compound	hole mass (lab-measured) [m_e]
In0.53Ga0.47As (F-43m, zinc blende, along [111], heavy holes)	0.6
GaAs (cubic (Td), heavy holes)	0.47
GaP (F-43m, zincblende, split-off)	0.34
Ge (averaged over directions, light holes, 4 K)	0.044
CuBr (light holes)	1.1
InP (from low-temperature measurements)	0.64
GaN (averaged hole mass)	0.6
AlSb (density-of-states)	0.38
Si (zone centre, derived from measured valence band parameters, heavy holes)	0.52
Ge (Fd-3m, diamond, light holes, 300 K)	0.044
Ge (298 K)	0.3
InSb (F-43m, zincblende, heavy hole, along [100], 4 to 77 K)	0.34
ZnO (P63mc, wurtzite, in the basal plane)	0.55
PbSe (band curvature mass, single valley, transverse, 298 K)	0.047
HgTe (2.1e+19 carriers per cm³, p-type, heavy holes)	0.7
InSb (F-43m, zincblende, light holes, 77 K)	0.016